{"formula": "(Pb0.94Sr0.06)(Ti0.47Zr0.53)O3 (ceramic, perovskite, poled, 298 K)", "source": "measured", "piezoelectric coefficient d15 [pC/N]": 496}
{"formula": "Pb(Ti0.48Zr0.52)O3 (ceramic, poled)", "source": "measured", "piezoelectric coefficient d15 [pC/N]": 494}
{"formula": "SrBi2Nb1.9V0.1O9 (ceramic, ordinarily fired, unoriented)", "source": "measured", "piezoelectric coefficient d15 [pC/N]": 15}
{"formula": "Bi0.47Na0.47Ba0.06TiO3 (ceramic, perovskite, poled)", "source": "measured", "piezoelectric coefficient d15 [pC/N]": 194}